Experimental results

## Co84.4P15.6 (amorphous)
Lab-measured results
magnetic order: ferromagnetic

## TbMo6S8
Lab-measured results
magnetic order: antiferromagnetic